## CdGa2S4 (tetragonal chalcopyrite type, directly measured)
Measured results
density: 4 g/cm³

## NaFeO2
Measured results
density: 4 g/cm³

## NaAlSi3O8 (P-1, albite, specific gravity)
Measured results
density: 2.6 g/cm³

## PbVTeO5F (orthorhombic, X-ray density)
Measured results
density: 6.2 g/cm³

## Rb2NaPdF6 (I4/mmm, tetragonal, 298 K)
Measured results
density: 4.3 g/cm³

## K2Hg(CN)4
Measured results
density: 2.4 g/cm³

## FeCl3
Measured results
density: 2.9 g/cm³

## Ho4GaSbS9 (orthorhombic, calculated from X-ray cell)
Measured results
density: 5.9 g/cm³

## MnCl2 (scacchite)
Measured results
density: 3 g/cm³

## Se
Measured results
density: 4.8 g/cm³

## Pd0.9535Rh0.0465
Measured results
density: 12 g/cm³

## Al2(SiO4)O (γ)
Measured results
density: 3.2 g/cm³

## TiO (cubic, 298 K)
Measured results
density: 5 g/cm³

## Am2O3 (α, hexagonal)
Measured results
density: 12 g/cm³

## La (hex)
Measured results
density: 6.2 g/cm³

## NaAlSi3O8 (high albite, synthetic)
Measured results
density: 2.6 g/cm³

## NaAl5O8 (β-alumina (hexagonal))
Measured results
density: 3.3 g/cm³

## CsPbBi3Se6 (β, hexagonal, calculated from lattice parameters, 173 K)
Measured results
density: 6.2 g/cm³

## Ag (cubic)
Measured results
density: 10 g/cm³

## TaCl4 (monoclinic)
Measured results
density: 4.3 g/cm³

## MnWO4 (P2/c, hübnerite, from X-ray cell)
Measured results
density: 7.2 g/cm³

## GaAs (F-43m, zincblende, 300 K)
Measured results
density: 5.3 g/cm³

## Pb5Sb8S17 (tintinaite)
Measured results
density: 5.5 g/cm³

## Mg2P2O7(H2O)3 (amorphous)
Measured results
density: 2.6 g/cm³

## HNaBeSi3O8 (eudidymite, natural mineral, specific gravity)
Measured results
density: 2.6 g/cm³

## Pd (printed as specific gravity)
Measured results
density: 12 g/cm³

## Mn(OH)2 (pyrochroite)
Measured results
density: 3.3 g/cm³

## H2O (ice, 273 K)
Measured results
density: 0.91 g/cm³

## Li2SrSnS4 (tetragonal, calculated from X-ray cell)
Measured results
density: 3.3 g/cm³

## ScBr3 (R-3)
Measured results
density: 3.9 g/cm³

## SiO2 (stishovite)
Measured results
density: 4.3 g/cm³

## TiF4 (powder, 283 K)
Measured results
density: 2.8 g/cm³